Reported measurements

In the laboratory, PbCrO4 (orthorhombic) shows a unit cell of a = 7.13 Å, b = 8.67 Å, c = 5.59 Å.
According to lab measurements, KSbWO6 (Fd-3m, powder, pyrochlore-related) has a unit cell of a = 10.237 Å.
In the laboratory, GaN (hexagonal) shows a unit cell of a = 3.19 Å, c = 5.19 Å.
According to lab measurements, GdGa (CrB type) has a unit cell of a = 4.341 Å.
In the laboratory, Al2.1Cu0.9Yb (R-3m, τ5, PuNi3 type) shows a unit cell of a = 5.471 Å, c = 25.358 Å.
According to lab measurements, Ni2PSn (Ni2PSn type) has a unit cell of b = 3.593 Å.
In the laboratory, CeAl2 (cubic Laves, 298 K) shows a unit cell of a = 8.055 Å.
In the laboratory, YFe2Co8Si2 (I4/mmm, ThMn12 type) shows a unit cell of a = 8.328 Å, c = 4.665 Å.